- BaTi4O9 (ceramic, microwave, at 4.5 GHz): static permittivity (experimental) 38
- LiF (at 100 kHz, 298 K): static permittivity (experimental) 9
- SrCl2 (298 K): static permittivity (experimental) 9.19
- Hg2Cl2 (at 1 MHz, 293 K): static permittivity (experimental) 9.4
- Pb(Mg0.24Nb0.48Ti0.28)O3 (perovskite, eps22, constant stress, [011]-poled polydomain, perpendicular to poling, along axis 2, 298 K): static permittivity (experimental) 1081
- LiTaO3: static permittivity (experimental) 53
- Ba0.4Na0.2NbO3 (mm2, clamped, along b): static permittivity (experimental) 227
- LiNbO3 (clamped (constant strain), along c, 298 K): static permittivity (experimental) 28
- Ca0.7La0.3Ti0.7Ga0.3O3 (ceramic, microwave frequency): static permittivity (experimental) 49
- Al2O3 (ceramic, 99.9% Al2O3, at 10 GHz, 773 K): static permittivity (experimental) 10.1
- Ca0.2Li0.34Nd0.38La0.04TiO3 (ceramic, at microwave (GHz) frequency): static permittivity (experimental) 132.6
- (NH4)2SO4 (small AC field, along a, 298 K): static permittivity (experimental) 10
- LiGaO2 (orthorhombic, clamped, along x): static permittivity (experimental) 7
- SiO2 (quartz, in the basal plane, 773 K): static permittivity (experimental) 4.5
- BaTiO3 (ceramic, doped with 0.1 at% Dy and Mn, sintered at 1350 C, 298 K): static permittivity (experimental) 5600
- Al2O3 (ceramic, at 1 MHz, 298 K): static permittivity (experimental) 9.44
- Ba4Sm7.33Eu2Ti18O54 (ceramic, at microwave frequency): static permittivity (experimental) 76.4
- Ba(Dy0.5Ta0.5)O3 (ceramic, microwave frequency): static permittivity (experimental) 39.1
- SiO2 (amorphous, fused quartz, at microwave frequencies): static permittivity (experimental) 3.8
- Sr2NaNb5O15 (tungsten bronze, along c): static permittivity (experimental) 2000
- NH4H2PO4 (constant stress (free), 45° Z-cut, along c): static permittivity (experimental) 15.3
- Zr0.5Hf0.5MgMo3O12 (Pnma, ceramic, orthorhombic, approximate, 1 kHz to 10 MHz): static permittivity (experimental) 5
- Pb(Zr0.52Ti0.48)0.976Nb0.024O3: static permittivity (experimental) 1178
- LaAlO3 (microwave frequency): static permittivity (experimental) 23.4
- SiO2 (quartz, rounded comparative value): static permittivity (experimental) 5
- Al2O3 (corundum): static permittivity (experimental) 9.9
- LiNbO3 (trigonal (3m), in the basal plane): static permittivity (experimental) 84
- Ba4Nd7Bi2.333Ti18O54 (ceramic, at microwave frequencies): static permittivity (experimental) 94.6
- Ge (78 K): static permittivity (experimental) 16
- SiO2 (amorphous, film, gate oxide, approximate): static permittivity (experimental) 3.9
- NH4H2AsO4 (clamped (constant strain), along c): static permittivity (experimental) 13
- Sr2Bi4Ti5O18 (ceramic, five-layer Aurivillius, sol-gel, sintered at 1050 C, 94% dense, 298 K): static permittivity (experimental) 319